By experiment, one obtains for Sr2MnGe2OS6 (tetragonal) a unit cell of a = 9.521 Å.
By experiment, one obtains for MoRh (B19, ordered, annealed at 950 C) a unit cell of a = 2.745 Å, c = 4.413 Å.